Task: give the experimental result for (NH4)2Co(SO4)2(H2O)6 (at 623 nm, least principal value).
Answer: refractive index 1.5

Q: What refractive index has been measured for ZrSiO4 (at 589 nm, zircon)?
A: 1.9.

Task: give the experimental result for BaSO4 (at 589 nm, greatest principal value).
Answer: refractive index 1.6

Task: give the experimental result for AgGaS2 (I-42d, at 5300 nm, chalcopyrite, along c).
Answer: refractive index 2.3

Task: give the experimental result for Si3N4 (amorphous, film, 75.4 nm single-layer film).
Answer: refractive index 1.9

Task: give the experimental result for BeAl2O4 (chrysoberyl, gemstone, birefringent).
Answer: refractive index 1.8

Task: give the experimental result for In2O3 (cubic).
Answer: refractive index 1.9

Q: What refractive index has been measured for YVO4 (at 1064 nm, Nd-doped laser crystal, in the basal plane)?
A: 2.

Task: give the experimental result for Fe4As2O11 (at 589 nm, angelellite, middle principal value).
Answer: refractive index 2.2

Q: What refractive index has been measured for CdCO3 (R-3c, at 589 nm, otavite, calcite type, in the basal plane)?
A: 1.9.

Task: give the experimental result for CsAl4Be4B11O25(OH)4 (at 589 nm, rhodizite).
Answer: refractive index 1.7

Q: What refractive index has been measured for LiTaO3 (in the basal plane)?
A: 2.2.